| composition | unit cell, measured |
|---|---|
| NdFeO3 (distorted perovskite) | a = 5.441 Å, b = 5.573 Å, c = 7.753 Å |
| PbTiO3 (P4mm, tetragonal perovskite) | a = 3.899 Å, c = 4.153 Å |
| Nb77.8Sn22.2 (Pm-3n, polycrystal, β-W structure (A15), hot-pressed and annealed; nominal composition inferred from lattice parameter, 298 K) | a = 5.286 Å |
| CaSO4(H2O)2 (gypsum) | a = 6.28 Å, b = 15.21 Å, c = 5.68 Å |